| Crystal | Bandgap (eV) |
|---|---|
| silicon(IV) oxide | 9.0 |
| Al2SiO5 | 9.4 |